Laboratory data

compound, source, formation enthalpy [kcal/mol]
SeO3 (298 K), measured, -39.9
"U3O7 (β, 298 K)", measured, -815.7
"TiO2 (P42/mnm, rutile)", measured, -225.7
"CsBr (relative to gaseous bromine, 298 K)", measured, -101.2
PbBr2, measured, -65.58
Ni3C (298 K), measured, 9
CuSe (298 K), measured, -10
"AgI (F-43m, zinc blende (γ))", measured, -14.91
Mg2Ca (298 K), measured, -9.7
MoSi2 (298 K), measured, -31
"UO2Cl2(H2O)3 (Pnma, 298 K)", measured, -521.7
"Al2O3(H2O) (α-Al2O3·H2O, 298.16 K)", measured, -471.8
V4O7 (298 K), measured, -635
AlF3 (298 K), measured, -355.8
SrS (298 K), measured, -113.1
"SrCO3 (SOL-A, 298 K)", measured, -291.55
"Mo5Si3 (tetragonal T1, 298 K)", measured, -67
Al2SiO4F2 (fluor-topaz), measured, -737.2
"Na2CO3 (β, 298 K)", measured, -270.3
"Mg3Si4O10(OH)2 (talc, 298 K)", measured, -1365
Ba(NH2)2 (298 K), measured, -78.5
LiH (298 K), measured, -21.34
CuSeO4(H2O)5 (298 K), measured, -466.96
Pd(CN)2 (298 K), measured, 49.1
CuCl2 (298 K), measured, -51.6
Ca4Si3O10(H2O)1.5 (298 K), measured, -1439.9
Cu2Al (298 K), measured, -16.5
NH4I (298 K), measured, -48.04
As2O4 (298 K), measured, -176
ThCl4(NH4Cl) (298 K), measured, -373.6
PbO (298 K), measured, -52.5
CaAl2O4 (amorphous), measured, -550